{"formula": "Li2Se (Fm-3m, fluorite structure, for Li-Se)", "source": "measured", "bond length [Å]": 2.6}
{"formula": "LiClO4(H2O)3 (P63mc, average over octahedron, for Li-O)", "source": "measured", "bond length [Å]": 2.1}